Measured properties

Gd2Cl3 (Gd2Cl3 type) by measurement -> unit cell a = 15.231 Å, b = 3.895 Å, c = 10.175 Å
ErCo2B2 (I4/mmm, 298 K) by measurement -> unit cell a = 3.545 Å, c = 9.161 Å
Sr2RuO4 (n=1 Ruddlesden-Popper) by measurement -> unit cell a = 3.87 Å, c = 12.74 Å
LaKMn0.9Fe0.1MoO6 (polycrystal, orthorhombic double perovskite, 298 K) by measurement -> unit cell a = 10.438 Å, b = 9.965 Å, c = 13.062 Å
Nd2Ir2O7 (Fd-3m, polycrystal, pyrochlore) by measurement -> unit cell a = 10.375 Å
VO2 (film, metallic monoclinic (mM)) by measurement -> unit cell a = 5.69 Å, b = 4.59 Å, c = 5.29 Å
C (P63/mmc, graphite, well-crystallised natural Ceylon graphite, 298 K) by measurement -> unit cell c = 6.709 Å
Cu2Sn3S7 (monoclinic) by measurement -> unit cell b = 7.34 Å
Cu(UO2)2(AsO4)2(H2O)12 (P4/nnc, zeunerite) by measurement -> unit cell a = 7.18 Å, c = 21.06 Å
DyBa2Cu4O8 (124) by measurement -> unit cell a = 3.846 Å, b = 3.873 Å, c = 27.237 Å
Cu3VS4 (P-43m, cubic) by measurement -> unit cell a = 5.398 Å
MgS (Fm-3m, NaCl type, 298 K) by measurement -> unit cell a = 5.202 Å
Rb2MnO4 by measurement -> unit cell a = 7.997 Å, b = 10.67 Å, c = 6.044 Å
Ti3Cu4 (I4/mmm, Ti3Cu4 type) by measurement -> unit cell c = 19.94 Å
CuPd (Pm-3m, CsCl type) by measurement -> unit cell a = 2.956 Å
Sc(PO3)3 (C form) by measurement -> unit cell a = 10.844 Å, b = 19.582 Å, c = 9.694 Å
PaH3 (Pm-3n, α) by measurement -> unit cell a = 4.15 Å
Pr2Ni22C3 (orthorhombic) by measurement -> unit cell a = 11.38 Å, b = 15.05 Å, c = 14.59 Å
Co2MnAl (Fm-3m, L2_1) by measurement -> unit cell a = 5.756 Å
BaTiO3 (average lattice constant, 298 K) by measurement -> unit cell a = 4.004 Å
CaFe0.5Mo0.5O3 (orthorhombic perovskite) by measurement -> unit cell a = 5.53 Å, b = 7.73 Å, c = 5.42 Å
CO2 (cubic) by measurement -> unit cell a = 5.641 Å
CoFe2O4 (Fd-3m, ceramic, cubic spinel, 298 K) by measurement -> unit cell a = 8.415 Å
Zn3BPO7 (β, hexagonal) by measurement -> unit cell c = 13.03 Å
EuBr3 (PuBr3 type) by measurement -> unit cell a = 4.013 Å
TaSe2 (6R) by measurement -> unit cell c = 37.826 Å
Al5(CO3)(OH)13(H2O)5 (scarbroite, triclinic cell) by measurement -> unit cell a = 9.94 Å, b = 14.88 Å, c = 26.47 Å
BN (rhombohedral) by measurement -> unit cell a = 2.504 Å, c = 10.01 Å
TiRh (Pm-3m, CsCl type, 1273 K) by measurement -> unit cell a = 3.126 Å
CaOs4P12 (Im-3, filled skutterudite) by measurement -> unit cell a = 8.084 Å
LiIn(WO4)2 by measurement -> unit cell a = 9.65 Å, b = 11.45 Å, c = 4.95 Å
FeV2O4 (Fd-3m, spinel) by measurement -> unit cell a = 8.46 Å